The accepted value for the band gap of Cu₃HoS₃ is 1.65 eV. Fe₂GeS₄ exhibits a band gap of approximately 1.36 eV.